- CaBi4Ti4O15 (film, effective, 500 nm film on Pt foil, a/b-axis oriented, crystallized in air, poled at 60 V): piezoelectric coefficient d33 (experimental) 140 pC/N
- LiNbO3: piezoelectric coefficient d33 (experimental) 8.69 pC/N
- Ba0.85Ca0.15Zr0.1Ti0.9O3 (ceramic, doped with 0.08 wt% ZnO): piezoelectric coefficient d33 (experimental) 603 pC/N
- ((K0.5Na0.5)(Nb0.935Sb0.065)O3)0.96(SrZrO3)0.04 (ceramic, 001-textured, F001 97%): piezoelectric coefficient d33 (experimental) 620 pC/N
- BaTi0.95Zr0.05O3 (ceramic, poled): piezoelectric coefficient d33 (experimental) 150 pC/N
- K0.47Na0.47Li0.06NbO3 (ceramic, sintered 1080 C 2 h): piezoelectric coefficient d33 (experimental) 215 pC/N
- Sr0.07K0.45Bi0.47TiO3 (ceramic, 298 K): piezoelectric coefficient d33 (experimental) 110 pC/N
- Pb0.75Ca0.25TiO3 (ceramic, poled, 298 K): piezoelectric coefficient d33 (experimental) 28 pC/N
- BaTiO3 (ceramic, poled): piezoelectric coefficient d33 (experimental) 190 pC/N
- BaTiO3 (ceramic, sintered with LiF, 0.02 at% excess Ca): piezoelectric coefficient d33 (experimental) 361 pC/N
- GaN (on wurtzite SiC substrate): piezoelectric coefficient d33 (experimental) 3.7 pC/N
- BaTiO3 (tetragonal 4mm): piezoelectric coefficient d33 (experimental) 85.6 pC/N